Reported measurements

C (Fd-3m, diamond, approximate, averaged over directions) | experimental | Young's modulus 1100 GPa